Measured properties

Task: give the experimental result for FeHo4S7.
Answer: unit cell a = 12.57 Å, b = 3.78 Å, c = 11.35 Å

Q: What unit cell has been measured for LiAl0.10Mn0.90O2 (powder, monoclinic)?
A: a = 5.416 Å, b = 2.804 Å, c = 5.382 Å.

Task: give the experimental result for PrBa2Cu4O8 (124).
Answer: unit cell a = 3.884 Å, b = 3.903 Å, c = 27.293 Å

Q: What unit cell has been measured for Fe3O4 (Fd-3m, magnetite, natural crystal)?
A: a = 8.397 Å.